## La2CuO4 (Cmce, orthorhombic, insulating, slightly oxygen-deficient)
Experimental results
magnetic order: antiferromagnetic

## Fe0.55Ni0.45 (fcc)
Experimental results
magnetic order: ferromagnetic

## NdBaMn2O6 (A-site ordered double perovskite, A-type, moments in ab plane, below 235 K)
Experimental results
magnetic order: antiferromagnetic

## Co2ZrAl
Experimental results
magnetic order: ferromagnetic

## MnTe (P63/mmc, NiAs type, ferromagnetic (0001) planes coupled antiparallel)
Experimental results
magnetic order: antiferromagnetic

## CePt2In7 (I4/mmm, polycrystal, 2 K)
Experimental results
magnetic order: antiferromagnetic

## MnTiO3 (ilmenite)
Experimental results
magnetic order: antiferromagnetic

## FeTe (commensurate)
Experimental results
magnetic order: antiferromagnetic

## HoRh4B4
Experimental results
magnetic order: ferromagnetic

## MnF2 (rutile)
Experimental results
magnetic order: antiferromagnetic

## TmFeO3 (Pnma, canted, weak ferromagnetism)
Experimental results
magnetic order: antiferromagnetic

## Tb(Co0.4Ni0.6)2B2C (collinear, q = (1/2,0,1/2))
Experimental results
magnetic order: antiferromagnetic

## CsMnCr(CN)6 (Prussian blue analogue)
Experimental results
magnetic order: ferrimagnetic

## Y2Ni7 (weak itinerant)
Experimental results
magnetic order: ferromagnetic

## Fe4(Fe(CN)6)3 (Turnbull's blue)
Experimental results
magnetic order: ferromagnetic

## CePt2In7 (I4/mmm, powder)
Experimental results
magnetic order: antiferromagnetic

## EuF2 (Fm-3m, fluorite)
Experimental results
magnetic order: antiferromagnetic

## CuBrSr2Nb3O10 (powder, helical, zero field)
Experimental results
magnetic order: antiferromagnetic

## K0.8Fe1.6Se2 (block order with iron vacancy ordering)
Experimental results
magnetic order: antiferromagnetic

## Fe2O3 (R-3c, hematite, below Morin transition, moments along c)
Experimental results
magnetic order: antiferromagnetic

## PrCu2Si2 (4.2 K)
Experimental results
magnetic order: antiferromagnetic

## Fe2O3 (γ, maghemite)
Experimental results
magnetic order: ferrimagnetic

## EuB5.97C0.03
Experimental results
magnetic order: antiferromagnetic

## PuCl3 (P63/m, LaCl3 type)
Experimental results
magnetic order: antiferromagnetic